compound	magnetic order (lab-measured)
FeAs (Pnma, helical spin structure)	antiferromagnetic
Pb2CoNbO6 (perovskite)	antiferromagnetic